- UAgCu4: Néel temperature (measured) 18 K
- Mn1.98Ga0.02O3 (lower of two transitions): Néel temperature (measured) 26 K
- Dy3Al5O12 (Ia-3d, garnet, zero field): Néel temperature (measured) 2.53 K
- MnTiO3 (R-3, ilmenite, impure Bridgman crystal, from Brillouin fit to resonance data): Néel temperature (measured) 61.5 K
- SmNi2B2C: Néel temperature (measured) 10.2 K
- YMnO3 (hexagonal): Néel temperature (measured) 71 K
- NdRu2Ge2 (ferromagnetic below 10 K): Néel temperature (measured) 17 K
- YbMnO3 (P63cm, hexagonal, Mn sublattice ordering, approximate): Néel temperature (measured) 80 K